Values from experiment

Experiment gives Gd a melting point of 1312 °C.
Experiments find that FeCl3(H2O)6 (hydromolysite) has a melting point of 37 °C.
Experiments find that TiC has a melting point of 3200 °C.
Experiments find that Bi24B2O39 (body-centred cubic, incongruent, approximate value and composition) has a melting point of 632 °C.
Experiment gives Ge4As2Te7 (incongruent) a melting point of 490 °C.
Experiment gives TiCu2 (incongruent, peritectic) a melting point of 890 °C.
Experiment gives HgBr1.1I0.9 (solid solution at melting minimum) a melting point of 180 °C.
Experiment gives Fe3Al2(SiO4)3 (Ia-3d, almandine garnet) a melting point of 1180 °C.